Measured properties

Zr (enthalpy of sublimation) was studied experimentally, and its cohesive energy equals 610 kJ/mol.
As measured, Ti (enthalpy of atomisation at 298 K, 298 K) is found to have a cohesive energy of 469 kJ/mol.